Values from experiment

[measured] Na0.396K0.005Mg0.537Ca0.550Fe0.072Cr0.022Ti0.007Mn0.001Al0.433Si1.971O6 (omphacite, hydrous, ~710 ppm water, 298 K): elastic constant C25 = 6 GPa
[measured] SiO2 (coesite, 298 K): elastic constant C25 = 2.6 GPa
[measured] NaAlSi2O6 (jadeite, 298 K): elastic constant C25 = 14 GPa
[measured] CaFeSi2O6 (hedenbergite, 298 K): elastic constant C25 = 13 GPa